Researchers measured K3ReO2(CN)4 (298 K) and found that its density is 2.7 g/cm³. Researchers measured CaS2O3(H2O)6 (P-1, triclinic) and found that its density is 1.872 g/cm³. Researchers measured Gd3Ga5O12 (garnet) and found that its density is 7.08 g/cm³. When BeCl2 (printed as specific gravity) is measured, the density is 1.9 g/cm³. Researchers measured Nd (P63/mmc, hcp, 293 K) and found that its density is 6.89 g/cm³. When BeAl2O4 (chrysoberyl, specific gravity) is measured, the density is 3.64 g/cm³. Researchers measured MgGeO3 (R-3, ilmenite) and found that its density is 4.97 g/cm³. Researchers measured PuNi3 (R-3m, PuNi3 type, rhombohedral) and found that its density is 11.8 g/cm³. Researchers measured Li4CdSn2S7 (monoclinic, X-ray density) and found that its density is 3.208 g/cm³. Researchers measured Na13(H3O)2B6P11O42(OH)2Cl2(H2O) (cubic, calculated from X-ray cell) and found that its density is 2.378 g/cm³. When Th3P4 is measured, the density is 8.56 g/cm³. Researchers measured LiH and found that its density is 0.8 g/cm³. Researchers measured Cu2FeSnS4 (stannite) and found that its density is 4.5 g/cm³. When MnSe (cubic, 298 K) is measured, the density is 5.45 g/cm³. Researchers measured Ti0.793W0.207C and found that its density is 7.32 g/cm³. Researchers measured Ca(OH)2 (portlandite) and found that its density is 2.244 g/cm³. When La14V6CuO36.5 (P-1, X-ray density, calculated for O37 cell content, 173 K) is measured, the density is 5.361 g/cm³. When CaCO3 (aragonite) is measured, the density is 2.9 g/cm³. When HfC (Fm-3m, NaCl type, theoretical density) is measured, the density is 12.7 g/cm³. Researchers measured KAl3(SO4)2(OH)6 (alunite, calculated from X-ray cell) and found that its density is 2.82 g/cm³. When Na2Ga2GeS6 (orthorhombic, calculated from X-ray cell) is measured, the density is 2.918 g/cm³. When Mn (complex cubic) is measured, the density is 7.42 g/cm³. Researchers measured Pb11Sb13S32 (disulfodadsonite, calculated from X-ray cell) and found that its density is 5.898 g/cm³. Researchers measured Ba3Cu2Fe24O41 (Z-type hexagonal ferrite) and found that its density is 5.37 g/cm³.